Reported measurements

[lab-measured] GaN (acceptor on N site, low concentration, for Si): defect level above the valence band = 224 meV